## CaSe (effective work function, 1043 to 1373 K)
Experimental results
work function: 2.7 eV

## Cr5B3
Experimental results
work function: 2.72 eV

## Ca12Al14O32 (electride C12A7:e-)
Experimental results
work function: 2.4 eV

## Re
Experimental results
work function: 4.96 eV

## Cr2O3
Experimental results
work function: 5 eV

## Cu
Experimental results
work function: 4.87 eV

## HfSi2 (298 K)
Experimental results
work function: 4.51 eV

## Ir ((110) face)
Experimental results
work function: 5.42 eV